As measured, CdTe (F-43m, zincblende) is found to have a Debye temperature of 142 K.

As measured, Ti0.98Rh0.02 (hexagonal, calorimetric) is found to have a Debye temperature of 378 K.

As measured, CuI is found to have a Debye temperature of 181 K.

As measured, MgAl2O4 (elastic, 1000 K) is found to have a Debye temperature of 830 K.

As measured, Pb (elastic, 300 K) is found to have a Debye temperature of 91 K.

Ba (determined at low temperature) was studied experimentally, and its Debye temperature equals 110 K.

As measured, Fe3O4 (298 K) is found to have a Debye temperature of 548 K.

As measured, Os (hexagonal) is found to have a Debye temperature of 500 K.

As measured, Cd (P63/mmc, hcp, approximate) is found to have a Debye temperature of 200 K.

Na (Im-3m, bcc, low-temperature value, electronic part subtracted, calorimetric) was studied experimentally, and its Debye temperature equals 157 K.

As measured, Cr (from data between half the Debye temperature and the Debye temperature, calorimetric) is found to have a Debye temperature of 450 K.

WC (per gram-atom of alloy, elastic) was studied experimentally, and its Debye temperature equals 617 K.

TaC0.95 (Fm-3m, B1, computed per mole of metal atoms only, calorimetric) was studied experimentally, and its Debye temperature equals 489 K.

As measured, Tl2Ba2Ca2Cu3O10 (calorimetric) is found to have a Debye temperature of 280 K.

As measured, Na (Debye-function fit to heat capacity data, calorimetric) is found to have a Debye temperature of 172 K.

CdO (Fm-3m, NaCl type, diffraction, 298 K) was studied experimentally, and its Debye temperature equals 255 K.

Be (hcp, low-temperature value) was studied experimentally, and its Debye temperature equals 1440 K.

As measured, In (tetragonal, from specific heat between θ/2 and θ, calorimetric) is found to have a Debye temperature of 110 K.

As measured, Cd (elastic) is found to have a Debye temperature of 180 K.

As measured, Ba8Zn2.1Ge41.5 (from thermal expansion; 2.4 framework vacancies per cell) is found to have a Debye temperature of 210 K.

Al (low-temperature limit, calorimetric) was studied experimentally, and its Debye temperature equals 428 K.

As measured, CaRuO3 (from low-temperature T^3 term, 3 to 10 K, calorimetric) is found to have a Debye temperature of 370 K.

As measured, Ta (from data near half the Debye temperature, calorimetric) is found to have a Debye temperature of 230 K.

As measured, B (crystalline, calorimetric) is found to have a Debye temperature of 1220 K.